{"formula": "Gd26Fe74 (amorphous, film, uniaxial constant Ku)", "source": "lab-measured", "magnetic anisotropy constant [MJ/m³]": 0.025}
{"formula": "BaFe12O19 (K1, approximate)", "source": "lab-measured", "magnetic anisotropy constant [MJ/m³]": 0.25}
{"formula": "Mn0.747Co0.245Fe1.99O4 (295 K)", "source": "lab-measured", "magnetic anisotropy constant [MJ/m³]": 0.018}
{"formula": "Y3Fe5O12 (garnet, K1, 77 K)", "source": "lab-measured", "magnetic anisotropy constant [MJ/m³]": -0.0023}
{"formula": "Fe0.5Ni0.5 (fcc, K1; nominal composition, 423 K)", "source": "lab-measured", "magnetic anisotropy constant [MJ/m³]": 0.0028}
{"formula": "Fe0.208Co0.148Ni0.644 (K1; composition converted from mass %, 473 K)", "source": "lab-measured", "magnetic anisotropy constant [MJ/m³]": -0.0001}
{"formula": "Fe0.513Co0.097Ni0.390 (K1; composition converted from mass %, 293 K)", "source": "lab-measured", "magnetic anisotropy constant [MJ/m³]": 0.0061}
{"formula": "Tb3Fe5O12 (Ia-3d, garnet, 80 K)", "source": "lab-measured", "magnetic anisotropy constant [MJ/m³]": -0.076}
{"formula": "Fe80Si20 (bcc)", "source": "lab-measured", "magnetic anisotropy constant [MJ/m³]": 0.008}
{"formula": "Ga0.628Fe2.365O4 (K1, 290 K)", "source": "lab-measured", "magnetic anisotropy constant [MJ/m³]": -0.005}
{"formula": "MnFe2O4 (cubic, K1)", "source": "lab-measured", "magnetic anisotropy constant [MJ/m³]": -0.0028}
{"formula": "Fe0.5Co0.1Ni0.4 (K1, 653 K)", "source": "lab-measured", "magnetic anisotropy constant [MJ/m³]": 0.0007}
{"formula": "Ni (K1, 298 K)", "source": "lab-measured", "magnetic anisotropy constant [MJ/m³]": -0.005}
{"formula": "Ni (Fm-3m, fcc, K1, 298 K)", "source": "lab-measured", "magnetic anisotropy constant [MJ/m³]": -0.005}
{"formula": "CrO2 (tetragonal)", "source": "lab-measured", "magnetic anisotropy constant [MJ/m³]": 0.025}
{"formula": "Fe0.940Si0.060 (K1; 3.1 wt% Si, 77 K)", "source": "lab-measured", "magnetic anisotropy constant [MJ/m³]": 0.043}
{"formula": "YCo5 (uniaxial constant Ku)", "source": "lab-measured", "magnetic anisotropy constant [MJ/m³]": 5}
{"formula": "Co0.08Ni0.72Fe2.2O4 (K1, 77 K)", "source": "lab-measured", "magnetic anisotropy constant [MJ/m³]": -0.0028}
{"formula": "Co0.0358Mn0.820Fe2.135O4 (290 K)", "source": "lab-measured", "magnetic anisotropy constant [MJ/m³]": 0.0044}
{"formula": "FeNi (P4/mmm, L1_0, 298 K)", "source": "lab-measured", "magnetic anisotropy constant [MJ/m³]": 1.3}
{"formula": "Ni50.4Mn27.9Ga21.7 (10M martensite)", "source": "lab-measured", "magnetic anisotropy constant [MJ/m³]": 0.16}